As measured, SrF2 (Fm-3m, fluorite, low-temperature limit) is found to have a Debye temperature of 382 K.

Ga (orthorhombic, calorimetric) was studied experimentally, and its Debye temperature equals 240 K.

As measured, Ag (fcc) is found to have a Debye temperature of 223 K.

EuRu4Sb12 (Im-3, filled skutterudite, fitted together with an Einstein mode, calorimetric) was studied experimentally, and its Debye temperature equals 262 K.

As measured, Fe (α (bcc), ferromagnetic) is found to have a Debye temperature of 470 K.

KBr (Fm-3m, NaCl structure, elastic, 298 K) was studied experimentally, and its Debye temperature equals 172 K.

As measured, KBr (Debye fit near T/theta = 0.3, calorimetric) is found to have a Debye temperature of 180 K.

As measured, Te (limit T to 0 K, calorimetric) is found to have a Debye temperature of 152 K.

Zn (moderate-temperature value) was studied experimentally, and its Debye temperature equals 234 K.

Cd2Re2O7 was studied experimentally, and its Debye temperature equals 458 K.

As measured, Na (elastic, 298 K) is found to have a Debye temperature of 132 K.

Ba (low-temperature limit, calorimetric) was studied experimentally, and its Debye temperature equals 110 K.